Laboratory data

Q: What second-harmonic coefficient has been measured for BaZnF4 (at 1060 nm, d15)?
A: 0.011 pm/V.